Reported measurements

- FeMn (fcc): Néel temperature (experimental) 510 K
- SmFeAsO (spin-density-wave transition, approximate): Néel temperature (experimental) 140 K